Measured properties

By experiment, one obtains for Ni0.555Al0.445 (δ, for Co, 1323 to 1623 K) an activation energy of diffusion of 47.1 kcal/mol.
Measurements on Zr0.86Al0.14 (β, chemical interdiffusion, Zr-Zr2Al3 diffusion couple, for Al) yield an activation energy of diffusion of 46 kcal/mol.
By experiment, one obtains for Fe0.73Ni0.247V0.023 (for Fe, 1273 to 1473 K) an activation energy of diffusion of 55.2 kcal/mol.
Measurements on Nb0.4V0.6 (interdiffusion, smoothed against composition, for Nb-V, 1678 to 2023 K) yield an activation energy of diffusion of 64 kcal/mol.
Measurements on Th (α, for Th, 1373 to 1673 K) yield an activation energy of diffusion of 82.8 kcal/mol.
Measurements on Cr0.125Fe0.875 (polycrystal, for Cr, 1123 to 1693 K) yield an activation energy of diffusion of 55.1 kcal/mol.
By experiment, one obtains for PbS (Ag-doped, p-type, for Ni, 473 to 773 K) an activation energy of diffusion of 22 kcal/mol.
Measurements on Fe0.9062Si0.0938 (α, chemical interdiffusion, for Si, 1173 to 1373 K) yield an activation energy of diffusion of 50.82 kcal/mol.
Measurements on Ni0.8Au0.2 (for Ni, 1213 to 1272 K) yield an activation energy of diffusion of 49.2 kcal/mol.
By experiment, one obtains for U (γ, chemical diffusion, dilute solute, for Ce, 1073 to 1273 K) an activation energy of diffusion of 66.4 kcal/mol.
By experiment, one obtains for Cu0.506Pt0.494 (for Pt, 1307 to 1560 K) an activation energy of diffusion of 59.5 kcal/mol.
Measurements on Fe (γ, 4.0 at% C, for C, 1023 to 1573 K) yield an activation energy of diffusion of 31.9 kcal/mol.
Measurements on Ti (Im-3m, β, for Co, 1673 to 1923 K) yield an activation energy of diffusion of 37.1 kcal/mol.
Measurements on Pb (chemical diffusion, 0-0.12 at% Ag, for Ag, 493 to 558 K) yield an activation energy of diffusion of 15.2 kcal/mol.
By experiment, one obtains for Mg (for Sb, along c, 781 to 896 K) an activation energy of diffusion of 32.8 kcal/mol.
Measurements on Zn0.986Ag0.014 (for Zn, in the basal plane, 593 to 688 K) yield an activation energy of diffusion of 23.13 kcal/mol.